- ZnTe (full width to lowest s-like band at zone centre): valence band width (measured) 13 eV
- GaP: valence band width (measured) 12.3 eV
- GaSb (F-43m, zincblende, bottom edge of valence-band spectrum, uncorrected for broadening): valence band width (measured) 11.9 eV
- BP: valence band width (measured) 16.9 eV
- GaSb (F-43m, zincblende, lowest s-like valence band at zone centre, relative to valence band maximum): valence band width (measured) 11.63 eV
- TiO2 (P42/mnm, rutile, O 2p band): valence band width (measured) 6 eV
- Al (occupied s/sp band): valence band width (measured) 10.6 eV
- Na (occupied s band): valence band width (measured) 2.65 eV